Reported measurements

composition, source, magnetic order
"NpAsSe (P4/nmm, ZrSiS type)", measured, ferromagnetic
"GdCu2Si2 (I4/mmm, ThCr2Si2 type)", measured, antiferromagnetic
"HoVO4 (I41/amd, zircon, hyperfine-enhanced nuclear spin order)", measured, antiferromagnetic
"BaCuO2.1 (body-centered cubic, He-annealed, oxygen excess 0.1±0.1; part of the Cu spins stay paramagnetic to 2 K)", measured, antiferromagnetic
"Li0.84Cr0.84Ni0.32O2 (R-3m, polycrystal, α-NaFeO2 type)", measured, antiferromagnetic
CaCu2Fe16O27 (W-type hexaferrite), measured, ferrimagnetic
AuMn (t1 tetragonal (c/a < 1)), measured, antiferromagnetic
"HoMnO3 (Pnma, orthorhombic perovskite, E-type)", measured, antiferromagnetic
ErBa2Cu3O7 (orthorhombic), measured, antiferromagnetic
CuFe2O4 (inverse spinel), measured, ferrimagnetic
TlCoF3, measured, antiferromagnetic
"RbNiCl3 (antiferromagnetic along c, spiral in basal plane)", measured, antiferromagnetic
Bi5Ti3FeO15 (Aurivillius), measured, antiferromagnetic
MnSeO4 (both modifications), measured, antiferromagnetic
BaMnO3 (2H), measured, antiferromagnetic
UGeS, measured, antiferromagnetic
CrI3 (monolayer), measured, ferromagnetic
(Fe0.30Ni0.70)75P16B6Al3 (amorphous), measured, ferromagnetic
"GdBa2Cu3O6.9 (rare-earth sublattice, oxygen-rich)", measured, antiferromagnetic
"FeO (wüstite, bulk)", measured, antiferromagnetic
Nd5Co19B6, measured, ferromagnetic
"Zn0.96Ni0.02V0.02O (powder, observed at room temperature, 298 K)", measured, ferromagnetic
Mn0.25TaS2 (4.2 K), measured, ferromagnetic
"Fe2O3 (α, uniaxial collinear, zero field, 4.2 K)", measured, antiferromagnetic
"YbNiSn (Pnma, TiNiSi type)", measured, ferromagnetic
"MnS (film, γ, chemical bath deposited)", measured, antiferromagnetic
MnP (Pnma), measured, antiferromagnetic
CsCoF3 (9R), measured, antiferromagnetic
"Fe2O3 (α, canted)", measured, antiferromagnetic
BiFeO3 (distorted cubic perovskite), measured, antiferromagnetic
"LiFeO2 (I41/amd, tetragonal)", measured, antiferromagnetic
VCl3 (R-3), measured, antiferromagnetic